Values from experiment

[experimental] SiO2 (Si 2p3/2, oxide formed on Pd/SiC annealed in air at 600 C, for Si): core-level binding energy = 103.6 eV
[experimental] Co (L2 (2p1/2), for Co): core-level binding energy = 793.6 eV
[experimental] CaCO3 (powder, 1s, for O): core-level binding energy = 531.6 eV
[experimental] LiNi0.5Mn1.5O4 (powder, disordered spinel, 2p3/2, Mn4+ component, made at 800 C, for Mn): core-level binding energy = 643.4 eV
[experimental] Zn0.35Ni0.65O (Fm-3m, film, NaCl structure, O 1s, PLD film on quartz, C 1s at 284.8 eV, for O): core-level binding energy = 529.9 eV
[experimental] Mg (Mg 1s, metallic, for Mg): core-level binding energy = 1303 eV
[experimental] La2O3 (3d5/2, lower-energy component of split line, for La): core-level binding energy = 834.4 eV
[experimental] CrO3 (O 1s, average of database entries, for O): core-level binding energy = 530.1 eV